Experimental results

AcF3 (P-3c1, LaF3 type) | measured | density 7.88 g/cm³
Mo (wrought, 298 K) | measured | density 10.3 g/cm³